Experimental results

compound	optical gap (lab-measured) [eV]
GaAs (optical absorption edge, 300 K)	1.45
GaN (P63mc, 2H, optical transmission, 300 K)	3.4
Cu2ZnGeS4 (unpolarized, absorption, 300 K)	2.1
SiC (R3m, 21R, exciton energy gap, exciton binding energy not added, 4.2 K)	2.85
LiF (mostly optical values, may exceed electronic gap)	12.0
Y3Al5O12 (Ia-3d, garnet)	6.4
PbS (linear extrapolation to 0 K, approximate, 0 K)	0.3
NiO (film, annealed, direct, nanocrystalline film with about 13 nm crystals, optical absorption)	3.6
WO3 (amorphous, film, CVD, as-deposited and annealed at 400 C, indirect allowed, Tauc plot)	3.1
WO3 (film, triclinic, porous anodic film grown in HNO3, indirect-type plot, photocurrent spectroscopy)	2.55
NiO (table mostly from optical gaps)	4.2
ZnS (film, cubic, direct, layer in ZnS/CdS bilayer on glass, Tauc plot)	3.68
Ga2O3 (β, light polarised E||c, quasi-direct, optical absorption edge, along c)	4.56
ZnO (film, SILAR film, highest precursor pH of series)	3.09
ZnTe (F-43m, sphalerite, direct, 300 K)	2.26
Cs2Au2I6 (distorted perovskite, optical reflectivity)	1.31
ZnO (optical absorption, 300 K)	3.3
LiH3(SeO3)2 (approximate value, optical absorption edge, 298 K)	4.9
EuSe (Fm-3m, rock-salt, 300 K)	1.78
Ti4O7 (low-temperature phase, absorption onset near 5 um, optical absorption onset)	0.25
Cu5Sn2S7 (film, direct, p-type, 5.3e20 cm-3 holes, Tauc plot)	1.45
Fe0.25Ti0.75O1.875 (amorphous, film, metal ratio given, oxygen content from full oxidation)	2.95
Ge20Sb25S55 (amorphous, photon energy where absorption coefficient is 10^2 (cm-1 presumed), optical absorption edge, 296 K)	1.43
SiC (F-43m, 3C (zincblende), indirect, exciton bandgap (exciton binding energy not added), optical absorption, 4.2 K)	2.39